Measured properties

compound & method & unit cell \\
\hline
Ti6O11 (γ, triclinic, nonconventional body-centred cell, 298 K) & experiment & a = 5.552 Å, b = 7.126 Å, c = 32.234 Å \\
TmRb(PO3)4 (type IV) & experiment & a = 10.217 Å, b = 8.803 Å, c = 10.928 Å \\
URh2Ge2 & experiment & a = 4.154 Å, c = 9.762 Å \\
As2Se3 (monoclinic) & experiment & a = 12.07 Å, b = 9.9 Å, c = 4.28 Å \\
NH4ClO4 (cubic, H0_5 type, 528 K) & experiment & a = 7.67 Å \\
Li6WO6 & experiment & a = 8.902 Å, b = 2.879 Å, c = 4.09 Å \\
LaZn5 (P6/mmm, D2d) & experiment & a = 5.44 Å, c = 4.24 Å \\
BeCu (cubic) & experiment & a = 2.703 Å \\
Y2Pb(SiS4)2 & experiment & a = 8.806 Å \\
Si3N4 (P63/m, β) & experiment & a = 7.61 Å, c = 2.91 Å \\
NiSb2(OH)12(H2O)6 (bottinoite) & experiment & a = 16.026 Å, c = 9.795 Å \\
TlBa2Ca2Cu3O9 (Tl-1223) & experiment & a = 3.853 Å \\
K7.2Er3.6(SO4)9 (powder, monoclinic, unique axis c) & experiment & a = 13.302 Å, b = 18.081 Å, c = 13.284 Å \\
Ti2O3 (R-3c, corundum) & experiment & a = 5.14 Å, c = 13.66 Å \\
NaCs2Co(NO2)6 (J2_1 or related structure) & experiment & a = 10.7 Å \\
FeCuCr4S8 (Fd-3m, powder, spinel, disordered tetrahedral cations) & experiment & a = 9.904 Å \\